Laboratory data

- CeTe3 (NdTe3 type): unit cell (experimental) c = 4.4 Å
- CoGe (P213, FeSi type (B20)): unit cell (experimental) a = 4.64 Å
- Zn2InTe3Br (cubic): unit cell (experimental) a = 6.11 Å
- RuSr2EuCu2O8 (P4/mmm, Ru-1212): unit cell (experimental) a = 3.83 Å, c = 11.57 Å
- Nb2GaC (211 MAX phase): unit cell (experimental) a = 3.13 Å, c = 13.56 Å
- GdFe3 (rhombohedral): unit cell (experimental) a = 5.16 Å, c = 24.7 Å
- CeZn11 (body-centred tetragonal): unit cell (experimental) a = 10.66 Å, c = 6.86 Å
- Hg0.3Ga1.8Se3 (defect sphalerite, 90 mol% Ga2Se3 in 3HgSe-Ga2Se3): unit cell (experimental) a = 5.48 Å